compound & method & superconducting temperature [K] \\
\hline
TlBa2Ca4Cu5O13 & experiment & 105 \\
RbCs2C60 (fcc, ambient pressure) & experiment & 33 \\